Bi3.5Nd0.5Ti3O12 (highly c-axis oriented grains, metal organic solution decomposition) | measured | static permittivity 172